Researchers measured Na0.35CoO2(H2O)1.3 and found that its superconducting temperature is 5 K.